Reported measurements

## TmB6O9(OH)3 (R3c)
Experimental results
unit cell: a = 8.361 Å, c = 20.54 Å

## HfSi2 (C49)
Experimental results
unit cell: a = 3.68 Å, b = 14.556 Å, c = 3.649 Å

## Al1.84O2.52N0.16 (Fd-3m, spinel (gamma-AlON))
Experimental results
unit cell: a = 7.927 Å

## NH4I (Pm-3m, cesium iodide type, low-temperature form, near transition at -17.6 C)
Experimental results
unit cell: a = 4.37 Å

## DyMo6S8 (R-3, rhombohedral, hexagonal axes)
Experimental results
unit cell: a = 9.09 Å, c = 11.27 Å

## Sc(OH)3 (Im-3, cubic)
Experimental results
unit cell: a = 7.882 Å

## NiSi (B31, Pbnm setting)
Experimental results
unit cell: a = 5.62 Å, b = 5.18 Å, c = 3.34 Å

## Ca3SiO5 (R3m, hatrurite)
Experimental results
unit cell: a = 7.15 Å, c = 25.56 Å

## DyBO3 (vaterite type, orthorhombic cell, possibly hexagonal)
Experimental results
unit cell: a = 3.791 Å, b = 6.566 Å, c = 8.84 Å

## Sm3Fe26.7V2.3H4.8 (powder)
Experimental results
unit cell: a = 10.709 Å, b = 8.604 Å, c = 9.757 Å

## K2CaNi(NO2)6 (J2_1 or related)
Experimental results
unit cell: a = 10.34 Å

## Pu (β, monoclinic)
Experimental results
unit cell: a = 9.284 Å, b = 10.463 Å, c = 7.859 Å

## Li2TiO3 (β)
Experimental results
unit cell: a = 5.062 Å, b = 8.788 Å, c = 9.753 Å

## FeRh (Pm-3m, B2)
Experimental results
unit cell: a = 2.99 Å

## Mg(Fe2(PO4)2(OH)2(H2O)2)(H2O)4(H2O)2 (ushkovite)
Experimental results
unit cell: a = 5.347 Å, b = 10.592 Å, c = 7.225 Å

## SmFe10.5V1.5 (I4/mmm, ThMn12 type)
Experimental results
unit cell: a = 8.533 Å, c = 4.774 Å